Measurements on NaCl (approximate, from extrinsic region slope, for Na) yield a vacancy migration energy of 74 kJ/mol.
Measurements on KCl (approximate, cation vacancy, for K) yield a vacancy migration energy of 75 kJ/mol.